## Na2Fe(CN)5NO(H2O)2 (for Fe, 298 K)
Lab-measured results
quadrupole splitting: 1.7 mm/s

## Li2.29Ti2.83Fe0.13O7 (Pnma, ramsdellite, octahedral Fe(III), 32% subspectrum, for Fe)
Lab-measured results
quadrupole splitting: 0.4 mm/s

## Ca2Fe2O5 (octahedral site, for Fe, 4.2 K)
Lab-measured results
quadrupole splitting: 1.4 mm/s

## FeOOH (δ, for Fe, 300 K)
Lab-measured results
quadrupole splitting: 0.6 mm/s

## CaFe3Si2O8(OH) (ilvaite, Fe(II) on B site, for Fe, 610 K)
Lab-measured results
quadrupole splitting: 1.9 mm/s

## Gd5Ge2Si1.54Sn0.46 (Pnma, powder, orthorhombic Gd5Si4 type, 8(d) sites, 87% area; magnetic splitting not resolved, for Gd, 4.2 K)
Lab-measured results
quadrupole splitting: 0.87 mm/s

## AuF3 (for Au, 4.2 K)
Lab-measured results
quadrupole splitting: 2.7 mm/s

## FeNb0.8W0.2O4 (intermediate-valence Fe doublet, for Fe, 77 K)
Lab-measured results
quadrupole splitting: 2.1 mm/s